Laboratory data

| composition | elastic constant C13 [GPa], measured |
|---|---|
| Al2SiO4F2 (topaz) | 84 |
| K2.89Li1.55Nb5.11O15 (tetragonal, constant electric field) | 59 |
| K2Pt(CN)4Br0.3(H2O)3 (zero sound, protonated, tetragonal, 90 K) | 33 |
| Al2SiO5 (andalusite) | 116 |
| Mg0.8Fe0.2SiO3 (orthorhombic) | 55 |
| Cd (P63/mmc, hcp, 300 K) | 41 |
| In (tetragonal) | 42 |
| AlPO4 (berlinite) | 13 |
| Mg2SiO4 (α) | 68 |
| NaAlSi2O6 (jadeite, 298 K) | 71 |